Measured properties

composition & method & bond length [Å] \\
\hline
Sn2F3BF4 (P21/c, for Sn-F) & experiment & 2.09 \\
Sr3UO6 (P21, monoclinic, shortest U-O bond, for U-O) & experiment & 1.975 \\
Rh (for Rh-Rh) & experiment & 2.684 \\
Au (Fm-3m, fcc, for Au-Au) & experiment & 2.87 \\
Sr6Sb4Mn3O14(OH)10 (I-43d, powder, garnet-type (hydrogarnet-like), cubic, shorter of two Sb-O distances in SbO6, for Sb-O) & experiment & 1.89 \\
Ca2P2O7(H2O)2 (bridging O, for P-O) & experiment & 1.623 \\
TiS2 (P-3m1, CdI2 type, for Ti-S) & experiment & 2.429 \\
TiO2 (P42/mnm, rutile, four short equatorial bonds, for Ti-O) & experiment & 1.9485 \\
Sn (tetrahedral form, for Sn-Sn) & experiment & 2.8 \\
KFeSe2 (C2/c, intra-chain Fe-Fe distance, uniform, for Fe-Fe) & experiment & 2.81 \\
K2UF6 (P-62m, β1, shared (bridging) F, for U-F) & experiment & 2.38 \\
Na2Cu(CO3)2 (equatorial Cu-O in elongated CuO6 octahedron, for Cu-O) & experiment & 1.93 \\
(NH4)3H(SO4)2 (letovicite, S-OH bond to hydroxyl oxygen; H disordered over two positions, for S-O) & experiment & 1.529 \\
Pb8K2(PO4)6 (apatite, Pb(2)-O(2), shortest listed Pb(2)-O bond, for Pb-O) & experiment & 2.238 \\
(XeF2)(XeF4) (P21/c, in the XeF4 molecule, shorter bond, for Xe-F) & experiment & 1.945 \\
H2O (ice, covalent O-H, hydrogen-bonded, for O-H) & experiment & 0.97 \\